Measured properties

| compound | Curie temperature [K], experimental |
|---|---|
| AlGeMn | 519 |
| Gd0.4Dy0.6Co5 | 1000 |
| Gd6Mn23 | 468 |
| Sm2Fe17N2.6 | 743 |
| Sr1.8Na0.17FeMoO6 (I4/m, polycrystal, double perovskite, tetragonal I4/m, 83.90% Fe/Mo order, Na content by ICP) | 419 |
| La0.5Sm0.1Sr0.4Mn0.9In0.1O3 | 251 |
| SrFe8.4Al3.6O19 | 543 |
| Sn0.926Mn0.074Te (8.6e+20 carriers per cm³) | 10.5 |
| La0.7Sr0.1Ca0.2Mn0.9Cr0.1O3 | 255 |
| LaCoO3 (film, epitaxially strained on LSAT(111), ferromagnetic or ferrimagnetic) | 24 |
| Co2TiSn (Heusler) | 370 |
| NiPt (disordered, disordered, quenched wire) | 87 |
| NdFe4Sb12 (Im-3, filled skutterudite) | 13 |
| La0.63Y0.07Ca0.3MnO3 (ceramic, orthorhombic perovskite) | 150 |
| UCu5Sn (P63/mmc, CeNi5Sn type, ferrimagnetic ordering temperature) | 54 |
| Fe (bcc (alpha)) | 1040 |
| GdMnSi (sample with 0.3-0.6 at% Sn) | 321 |
| Fe73.44Ga26.56 (Pm-3m, L1_2) | 1015 |
| CdCr2Se3.9 (in 0.9 kOe field, extrapolated from steepest part of magnetization curve) | 138 |
| Eu3SiO5 | 11.5 |
| PrFe0.8Ni0.2O2.8F0.2 | 650 |
| Sm0.35Pr0.15Sr0.5MnO3 (film, tensile strained film on SrTiO3) | 120 |
| Ni (99% pure) | 631 |
| Gd2Co14B | 1057 |
| Tb (helix to planar ferromagnet transition) | 220 |
| Ga0.875Mn0.125As (film, annealed epilayer, nominal Mn doping) | 185 |
| Gd2Fe17 (P63/mmc, Th2Ni17 type) | 476 |
| Pd0.9922Fe0.0078 | 32.6 |
| Al0.09Fe1.91O3 (ε) | 490 |
| NiPt (chemically disordered) | 98 |
| Fe0.252Pd0.748 | 523 |
| Y2Fe17N3 (approximate) | 700 |